formula & method & Debye temperature [K] \\
\hline
C (cubic, elastic, 0 K) & experiment & 2240 \\
MgO (Fm-3m, periclase, approximate value) & experiment & 940 \\
Tl (effective value at T near half the Debye temperature, calorimetric) & experiment & 90 \\
Cu (fitted to electrical resistivity, resistivity) & experiment & 330 \\
Cu (high-T fit to heat capacity near half the Debye temperature, calorimetric) & experiment & 315 \\
Th (Fm-3m, fcc) & experiment & 163 \\
Mg2SiO4 (forsterite, from room-temperature elastic moduli, elastic, 298 K) & experiment & 757 \\
FeCr2O4 (spinel, from heat capacity at 60 K, apparently counted per formula unit rather than per atom, calorimetric, 60 K) & experiment & 320 \\
V3Ga (0 K value, argon-quenched from 1250 °C, calorimetric) & experiment & 310 \\
YBa2Cu4O8 (effective value from heat capacity at room temperature, calorimetric, 298 K) & experiment & 550 \\
Fe (from low-temperature specific heat, calorimetric) & experiment & 445 \\
Ba (Im-3m, bcc) & experiment & 111 \\
Co (elastic) & experiment & 437 \\
Mg (Debye fit where cv is half the Dulong-Petit value, calorimetric) & experiment & 318 \\
Rb (low-temperature limit, calorimetric) & experiment & 56 \\
V (from elastic constants, elastic) & experiment & 388 \\
Ag (film, acoustic phonon characteristic temperature, Bloch-Grüneisen type fit with exponent n = 3, resistivity) & experiment & 210 \\
AgI (β, hexagonal) & experiment & 116 \\
Zr (calorimetric, 8 K) & experiment & 274 \\
Rh17S15 (calorimetric) & experiment & 424 \\
C (diamond, fit to heat capacity over wide temperature range, calorimetric) & experiment & 1830 \\
Co (low-temperature value) & experiment & 445 \\
Mg (crystalline state) & experiment & 390 \\
PbSe (calorimetric, 200 K) & experiment & 138 \\